{"formula": "Si (Fd-3m, diamond, acceptor density about 1e17 cm-3, 300 K)", "source": "measured", "hole mobility [cm²/(V s)]": 350}
{"formula": "CeFe3.5Co0.5Sb12 (Im-3, polycrystal, 5.7e+21 carriers per cm³, filled skutterudite, p-type, 98% dense, Hall, 298 K)", "source": "measured", "hole mobility [cm²/(V s)]": 1.5}
{"formula": "Cu2O (film, 3.7e+15 carriers per cm³, p-type, as-deposited, sputtered at room temperature, Hall, 298 K)", "source": "measured", "hole mobility [cm²/(V s)]": 0.65}
{"formula": "PbTe (film, 7.8e+16 carriers per cm³, p-type, epitaxial on BaF2, unimplanted, 300 K)", "source": "measured", "hole mobility [cm²/(V s)]": 720}
{"formula": "LaCuOSe (film, Mg-doped, degenerate p-type, approximate, Hall)", "source": "measured", "hole mobility [cm²/(V s)]": 4}
{"formula": "GaAs (film, 4.1e+20 carriers per cm³, p-type, heavily C-doped epilayer, Hall)", "source": "measured", "hole mobility [cm²/(V s)]": 40}
{"formula": "GaAs0.9Sb0.1 (film, vapour-grown single-crystal epitaxial film, 77 K)", "source": "measured", "hole mobility [cm²/(V s)]": 160}
{"formula": "Te (intrinsic, 298 K)", "source": "measured", "hole mobility [cm²/(V s)]": 500}
{"formula": "Ge (intrinsic, lattice mobility, drift, 300 K)", "source": "measured", "hole mobility [cm²/(V s)]": 1900}
{"formula": "Ba8.01Ga15.83Zn0.019Sn30.15 (I-43m, type-VIII clathrate, p-type, Ga flux, Hall, 300 K)", "source": "measured", "hole mobility [cm²/(V s)]": 2}
{"formula": "Cs3Sb (Fm-3m, cubic)", "source": "measured", "hole mobility [cm²/(V s)]": 10}
{"formula": "InSb (F-43m, zinc blende, approximate)", "source": "measured", "hole mobility [cm²/(V s)]": 850}
{"formula": "PbSe (rock salt, 300 K)", "source": "measured", "hole mobility [cm²/(V s)]": 950}
{"formula": "HgTe (F-43m, zincblende, intrinsic, 300 K)", "source": "measured", "hole mobility [cm²/(V s)]": 500}
{"formula": "ZnO (film, 2.3e+18 carriers per cm³, Al-N co-doped p-type, spray pyrolysis film, Hall)", "source": "measured", "hole mobility [cm²/(V s)]": 0.94}
{"formula": "PbTe (Fm-3m, halite)", "source": "measured", "hole mobility [cm²/(V s)]": 700}
{"formula": "GaAs (Be-implanted p-type layer, 1e15 cm-2 at 60 keV, annealed 800 C, residual defects, Hall, 300 K)", "source": "measured", "hole mobility [cm²/(V s)]": 95}
{"formula": "PbSe (maximum value, Hall, 300 K)", "source": "measured", "hole mobility [cm²/(V s)]": 1000}
{"formula": "ZnS (highest value obtained, drift, 300 K)", "source": "measured", "hole mobility [cm²/(V s)]": 10}
{"formula": "C (Fd-3m, film, diamond, B-doped about 1e17 cm-3, homoepitaxial on (100), 298 K)", "source": "measured", "hole mobility [cm²/(V s)]": 1000}
{"formula": "BP (approximate)", "source": "measured", "hole mobility [cm²/(V s)]": 200}
{"formula": "InAs (largest measured, nearly pure, 300 K)", "source": "measured", "hole mobility [cm²/(V s)]": 460}
{"formula": "LaCuOSe (P4/nmm, film, 2e+20 carriers per cm³, Mg-doped epitaxial film, 298 K)", "source": "measured", "hole mobility [cm²/(V s)]": 4}
{"formula": "InP (impurity-free, nondegenerate, Hall, 300 K)", "source": "measured", "hole mobility [cm²/(V s)]": 150}